As measured, Pb8Ca2(PO4)6(OH)2 (P63/m, apatite) is found to have a unit cell of a = 9.78 Å, c = 7.3 Å.
Mn2Sb (P4/nmm, C38) was studied experimentally, and its unit cell equals a = 4.08 Å, c = 6.55 Å.
Pd12Cu4S7 (I-43m) was studied experimentally, and its unit cell equals a = 8.87 Å.
As measured, NiSi (orthorhombic, distorted NiAs structure) is found to have a unit cell of a = 5.62 Å, b = 5.18 Å, c = 3.34 Å.
As measured, Y2O3 (monoclinic) is found to have a unit cell of a = 13.88 Å, b = 3.51 Å, c = 8.63 Å.
As measured, Sr2AlH7 (monoclinic) is found to have a unit cell of a = 12.57 Å, b = 9.8 Å, c = 7.99 Å.
As measured, GaN (hexagonal) is found to have a unit cell of a = 3.19 Å, c = 5.19 Å.
As measured, HoBa2Cu4O8 is found to have a unit cell of a = 3.85 Å, b = 3.87 Å, c = 27.3 Å.
CdAl2Se4 (I-4) was studied experimentally, and its unit cell equals a = 5.74 Å, c = 10.6 Å.
As measured, K5.68Fe20.368S26.925 (I4/mmm, bartonite) is found to have a unit cell of a = 10.42 Å, c = 20.63 Å.
W2C (hexagonal, ε-Fe2N type) was studied experimentally, and its unit cell equals c = 4.72 Å.
CeSn3 (cubic) was studied experimentally, and its unit cell equals a = 4.71 Å.
Ta (Im-3m, bcc, 293 K) was studied experimentally, and its unit cell equals a = 3.31 Å.
CuCrS2 (R-3m, rhombohedral) was studied experimentally, and its unit cell equals a = 3.48 Å, c = 18.69 Å.
As measured, GaPt3 (I4/mcm, γ1', SiU3 type) is found to have a unit cell of a = 5.49 Å, c = 7.81 Å.
Sm3Co11B4 (P6/mmm, Ce3Co11B4 type, 298 K) was studied experimentally, and its unit cell equals c = 9.8 Å.